Reported measurements

When ZnTe (at 5000 nm, cubic) is measured, the refractive index is 2.698.
When SrTiO3 (at 589 nm, cubic, synthetic) is measured, the refractive index is 2.409.
When CaB2Si2O8 (at 583 nm, danburite, middle principal value) is measured, the refractive index is 1.633.
Researchers measured SiO2 (at 190 nm, quartz, in the basal plane, 293 K) and found that its refractive index is 1.6663.
Researchers measured KFeSi3O8 (at 589 nm, iron-microcline, middle principal value) and found that its refractive index is 1.596.
When ZrSiO4 (at 589 nm, zircon (high), greatest principal value) is measured, the refractive index is 1.987.
When MgO (polycrystal, at 4250 nm, hot-pressed) is measured, the refractive index is 1.6612.
Researchers measured FeCr2O4 (Fd-3m, at 589 nm, chromite) and found that its refractive index is 2.16.
When AsS (at 671 nm, realgar, greatest principal value) is measured, the refractive index is 2.62.
Researchers measured Mg7Si8O22(OH)2 (Pnma, at 589 nm, anthophyllite, middle principal value) and found that its refractive index is 1.602.
Researchers measured Al2(SO4)(OH)4(H2O)5 (at 589 nm, meta-aluminite, approximate, greatest principal value) and found that its refractive index is 1.513.
Researchers measured KFe(SO4)2(H2O) (P21/m, at 589 nm, krausite, greatest principal value) and found that its refractive index is 1.722.